formula & method & optical gap [eV] \\
\hline
In2Te3 (α, 300 K) & experiment & 1.11 \\